Experimental results

As measured, BaCO3 (pigment) is found to have a refractive index of 1.6.
PbZnSiO4 (at 589 nm, larsenite) was studied experimentally, and its refractive index equals 1.9.